{"formula": "HgSe", "source": "lab-measured", "thermal conductivity [W/(cm K)]": 0.02}
{"formula": "BeO (density 2.8 g/cm3)", "source": "lab-measured", "thermal conductivity [W/(cm K)]": 2.1}
{"formula": "C (Fd-3m, film, diamond, CVD polycrystalline film 0.32 mm thick, in-plane, sample SQ-F)", "source": "lab-measured", "thermal conductivity [W/(cm K)]": 5.9}
{"formula": "CaSnO3 (ceramic, sample density 5.08 g/cm3, water absorption 0.57%, 406.8 K)", "source": "lab-measured", "thermal conductivity [W/(cm K)]": 0.0295}
{"formula": "Sn (high-purity specimen, 200 K)", "source": "lab-measured", "thermal conductivity [W/(cm K)]": 0.733}
{"formula": "Pt (at 273 or 293 K)", "source": "lab-measured", "thermal conductivity [W/(cm K)]": 0.73}
{"formula": "TaN (1837.1 K)", "source": "lab-measured", "thermal conductivity [W/(cm K)]": 0.243}
{"formula": "KCl (240 K)", "source": "lab-measured", "thermal conductivity [W/(cm K)]": 0.0817}
{"formula": "Mg (P63/mmc, hcp (A3), 298 K)", "source": "lab-measured", "thermal conductivity [W/(cm K)]": 1.71}
{"formula": "Al2O3 (ceramic, 99 wt% Al2O3, 298 K)", "source": "lab-measured", "thermal conductivity [W/(cm K)]": 0.314}
{"formula": "MgAl2O4 (spinel, natural ruby spinel, Cr and Fe impurities, 128.87 K)", "source": "lab-measured", "thermal conductivity [W/(cm K)]": 0.678}
{"formula": "CaCO3 (along c, 273 K)", "source": "lab-measured", "thermal conductivity [W/(cm K)]": 0.055}